Measured properties

composition	zone-centre TO phonon (measured) [cm⁻¹]
NaBr (Fm-3m, rock-salt)	133
EuTe (Fm-3m)	102.3
CdS0.27Se0.73 (A1, upper of two modes, along c)	256
SiC (F-43m, 3C (zincblende))	793
ZnO (hexagonal, E1, in the basal plane)	412
Ge (given as the optical phonon energy)	298
NiO (black NiO, 298 K)	440
LiH (natural Li)	588
AlN (P63mc, film, wurtzite, E1, heteroepitaxial, residual stress)	670.8
C (diamond, k = 0)	1310
KI (Fm-3m, NaCl structure, 298 K)	103.5
NaF	246
ZnSe	200
KF (low temperature)	202
InSb (zincblende, k = 0)	185
PbS (cubic)	71
C (diamond, 300 K)	1330
CaO (cubic)	286
CsBr (Pm-3m, film, CsCl structure, 200 K)	76.5
Sn (Fd-3m, α-Sn, diamond structure, degenerate with LO)	197
SiC (F-43m, film, 3C, epilayer on Si under residual biaxial tensile stress, not strain-free)	792.9
ZnS0.81Se0.19 (S-like (ZnS-like) mode of two-mode mixed crystal)	274
BaF2	186
PbTe (Fm-3m, NaCl type, 4.2 K)	18.8